Values from experiment

formula, source, density [g/cm³]
PuCl3 (P63/m), lab-measured, 5.78
"MnS (α, green, cubic)", lab-measured, 4.06
"TlBr (Pm-3m, CsCl type)", lab-measured, 7.5
"LiBaF3 (cubic, X-ray density, 293 K)", lab-measured, 5.237
"Cr2O3 (bulk, 296 K)", lab-measured, 5.22
Cu0.706Zn0.294 (polycrystal), lab-measured, 8.51
W2B5 (theoretical (X-ray) density), lab-measured, 13.17
"Cr2(SO4)3 (R-3, hexagonal)", lab-measured, 3.012